{"formula": "Al0.37Ga0.63As", "source": "experimental", "band gap [eV]": 1.8}
{"formula": "Ga2Te3 (defect zinc blende)", "source": "experimental", "band gap [eV]": 1.2}
{"formula": "In0.56Al0.44P (at direct-indirect crossover)", "source": "experimental", "band gap [eV]": 2.33}
{"formula": "AlN (wurtzite, direct, T up to about 10 K, 10 K)", "source": "experimental", "band gap [eV]": 6.28}
{"formula": "Pb6Bi2Se9 (orthorhombic, degenerate n-type)", "source": "experimental", "band gap [eV]": 0.58}
{"formula": "Cu2ZnSn(S0.03Se0.97)4 (film, Cu-poor Zn-rich film, Cu/(Zn+Sn)=0.8)", "source": "experimental", "band gap [eV]": 1.04}
{"formula": "Cs2Sb8S13", "source": "experimental", "band gap [eV]": 1.85}
{"formula": "Nb2O5", "source": "experimental", "band gap [eV]": 3.49}
{"formula": "PbTe (Fm-3m, rock salt, low (cryogenic) temperature)", "source": "experimental", "band gap [eV]": 0.19}
{"formula": "PbSe (77 K)", "source": "experimental", "band gap [eV]": 0.18}
{"formula": "GaN (300 K)", "source": "experimental", "band gap [eV]": 3.38}
{"formula": "CdS (film, cubic)", "source": "experimental", "band gap [eV]": 2.38}